Measured properties

compound & method & density [g/cm³] \\
\hline
AuPb3 (tetragonal) & experiment & 12.8 \\
Al2O3 (ceramic, >99.8% purity, grain size 1.75 um) & experiment & 3.97 \\
OsO2 (orange-brown crystalline form, 294.55 K) & experiment & 11.37 \\
MnO(OH) (manganite) & experiment & 4.5 \\
Mn15C4 (hexagonal) & experiment & 7.3 \\
CuInSe2 (zincblende, high-temperature phase) & experiment & 5.55 \\
Be2(OH)(BO3) (hambergite) & experiment & 2.36 \\
CsPbBi3Se6 (α, orthorhombic, calculated from the cell) & experiment & 6.991 \\
CaSrV2O6(OH)2(H2O)3 (delrioite) & experiment & 3.1 \\
Cd3P2 (P42/nmc, tetragonal) & experiment & 5.6 \\
TiC (fibre) & experiment & 4.9 \\
Ni1.04Si1.93 (ξ) & experiment & 4.84 \\
Rh (298 K) & experiment & 12.44 \\
TaB (orthorhombic, theoretical density from lattice) & experiment & 14.19 \\
Y3Fe5O12 (ceramic, X-ray density) & experiment & 5.17 \\
Cu2SiS3 (low-temperature form) & experiment & 3.63 \\
Na4Ge9O20 & experiment & 4.19 \\
Ti0.27V0.73 (bcc) & experiment & 5.64 \\
HFe3Al2(PO4)4F(H2O)18 (mcauslanite, calculated from X-ray cell) & experiment & 2.17 \\
ZrSiO4 (zircon, zircon foundry sand, grain specific gravity) & experiment & 4.6 \\
Al2SiO4F2 (topaz, natural, some OH for F) & experiment & 3.53 \\
DySBr (Pmmn, FeOCl type) & experiment & 5.24 \\
TaC & experiment & 14.49 \\
NaAl3(SO4)2(OH)6 (natroalunite) & experiment & 2.821 \\